Laboratory data

formula & method & Grüneisen parameter \\
\hline
MgO & experiment & 1.5 \\
Ho (hexagonal close-packed) & experiment & 0.8 \\
Ge (298 K) & experiment & 0.72 \\
MgO (Fm-3m, rock salt, 300 K) & experiment & 1.5 \\
NaI (low-temperature limit) & experiment & 1 \\
MgO (periclase, 298 K) & experiment & 1.5 \\
Ta (from cV/beta extrapolated to 0 K) & experiment & 1.8 \\
Ar (solid, high-temperature limit) & experiment & 2.8 \\
Ga (orthorhombic, approximate, 293 K) & experiment & 1.5 \\
Cd (close-packed) & experiment & 2.3 \\
Pd (lattice part, low-temperature limit) & experiment & 2.2 \\
TlBr (298 K) & experiment & 2.2 \\